Values from experiment

compound, source, unit cell
"K4Ru(CN)6(H2O)3 (monoclinic, phase I, 298 K)", lab-measured, "a = 9.3 Å, b = 16.8 Å, c = 9.3 Å"